Laboratory data

composition	density (lab-measured) [g/cm³]
C	2.27
MgAl2O4 (cubic)	3.59
Tl2CdGeSe4 (tetragonal, calculated from X-ray lattice parameters)	6.995
Na3.34Sr2.66InAs4 (hexagonal, calculated from X-ray cell, 200 K)	3.85
MgV2O4 (Fd-3m, spinel)	4.246
LiCoO2 (layered)	5.1
Mg6Fe2(CO3)(OH)16(H2O)4 (P63/mmc, sjögrenite, calculated from X-ray cell)	2.097
LiCoO2 (R-3m, α-NaFeO2 type, theoretical density of the crystal)	5.06
Na8RbGa3As6 (X-ray density, 200 K)	3.342
Co2Ge (hexagonal)	8.91
CaAl2Si3O10(H2O)3 (scolecite)	2.25
TiC (theoretical (fully dense))	4.95